Laboratory data

When Na2B4O7 (α, orthorhombic) is measured, the density is 2.28 g/cm³.
Researchers measured TeO2 and found that its density is 6 g/cm³.
When Ag0.93Cu1.07S (hexagonal, form II, 373 K) is measured, the density is 6.316 g/cm³.
Researchers measured La3Ta0.5Ga5.5O14 (P321, langasite type, 298 K) and found that its density is 6.12 g/cm³.
Researchers measured Pu3Al and found that its density is 13.459 g/cm³.
Researchers measured FeS2 (Pa-3, pyrite, specific gravity) and found that its density is 5.02 g/cm³.
When Al2O3 (whisker) is measured, the density is 3.95 g/cm³.
When B4C (theoretical density) is measured, the density is 2.51 g/cm³.
When Hf0.008Zr0.992TiO4 (high-temperature form, α-PbO2 type, X-ray density) is measured, the density is 5.118 g/cm³.
Researchers measured BiFeO3 (film, rhombohedral, X-ray density) and found that its density is 8.33 g/cm³.
When CaCrO4 is measured, the density is 3.12 g/cm³.
When Ca4Si6O15(OH)2(H2O)5 (Cm, anomalous 11 Å tobermorite, kenotobermorite-2M (MDO2), c-unique monoclinic cell, gamma 123.25 deg) is measured, the density is 2.46 g/cm³.
Researchers measured NiSi (orthorhombic, theoretical density) and found that its density is 5.92 g/cm³.
When Mn3Al2(SiO4)3 (spessartite garnet, natural gem mineral) is measured, the density is 4.15 g/cm³.
Researchers measured KFe(SO4)2(H2O)4 (P21/c, goldichite) and found that its density is 2.419 g/cm³.
Researchers measured ThO2 (ceramic, fluorite, 298 K) and found that its density is 10.05 g/cm³.
When Sc (α, hcp) is measured, the density is 2.992 g/cm³.
Researchers measured FePO4(H2O)2 (P21/c, phosphosiderite) and found that its density is 2.76 g/cm³.
Researchers measured Ca3(AsO4)2(H2O)9 (machatschkiite) and found that its density is 2.5 g/cm³.
When (NH4)2Ce(NO3)6 (P21/c, monoclinic, directly measured density) is measured, the density is 2.49 g/cm³.
Researchers measured KAlSi3O8 (high sanidine) and found that its density is 2.552 g/cm³.
When NaB5O8(H2O)5 (sborgite, specific gravity, monoclinic) is measured, the density is 1.713 g/cm³.
Researchers measured K2Mg(SO4)2(H2O)6 (P21/c, picromerite, calculated from X-ray cell) and found that its density is 2.039 g/cm³.
When (NH4)2PdCl4 (P4/mmm, H1_5 tetragonal) is measured, the density is 2.17 g/cm³.